Reported measurements

Task: give the experimental result for ZrO2 (P21/c, baddeleyite, shortest of seven unequal bonds, for Zr-O).
Answer: bond length 2.051 Å

Task: give the experimental result for GaAs (for Ga-As, 300 K).
Answer: bond length 2.45 Å